Laboratory data

composition & method & extinction coefficient \\
\hline
Ta2O5 (film, at 500 nm) & experiment & 0.0009 \\
InP (at 633 nm) & experiment & 0.31 \\
GaAs (at 250 nm) & experiment & 4.106 \\
Sb (film, at 1500 nm, evaporated) & experiment & 4.4 \\
W (at 58.4 nm) & experiment & 0.6 \\
Cu2O (at 632.8 nm) & experiment & 0.11 \\
Au (at 10600 nm) & experiment & 55.9 \\
Sn (film, at 1500 nm, white tin, 78 K) & experiment & 7.98 \\
ThO2 (film, at 546 nm, 71.3 nm film, graded-index model with dispersion formula) & experiment & 0.003 \\
Ag (film, at 200 nm, vacuum-deposited thin film) & experiment & 1.23 \\
Si (at 800 nm) & experiment & 0.006 \\
Ge (Fd-3m, at 413.3 nm, diamond) & experiment & 2.145 \\
MoN (film, at 488 nm) & experiment & 2.68 \\
TiN (film, at 650 nm) & experiment & 2.84 \\
Nb2O5 (amorphous, film, at 600 nm, sol-gel film, 64 nm thick, no template) & experiment & 0.02 \\
Cr (at 436 nm) & experiment & 4.05 \\
Si (amorphous, at 413.3 nm, sensitive to preparation and hydrogen content) & experiment & 2 \\
InP (at 24790 nm) & experiment & 0.0335 \\
Au (film, at 397 nm) & experiment & 1.952 \\
Mo (at 400 nm, 298 K) & experiment & 3.22 \\
YF3 (amorphous, film, at 240 nm) & experiment & 0.0005 \\
CdTe (film, at 400 nm, evaporated layer) & experiment & 1 \\
MgF2 (at 104.8 nm) & experiment & 0.68 \\
As2S3 (amorphous, at 250 nm) & experiment & 1.21 \\
Ta (at 1600 nm, bulk) & experiment & 6.39 \\
Au (film, at 450 nm) & experiment & 1.88 \\
Fe (at 559 nm, 298 K) & experiment & 3.88 \\
PbTe (film, at 550 nm, indicative, varies with preparation) & experiment & 2.899 \\
Au (film, at 1000 nm, thin film deposited in vacuum) & experiment & 6.044 \\
InAs (at 195.3 nm) & experiment & 2.12 \\
SiO2 (amorphous, film, at 9302 nm, chemically deposited layer) & experiment & 1.66 \\
Mn (at 579 nm) & experiment & 3.89 \\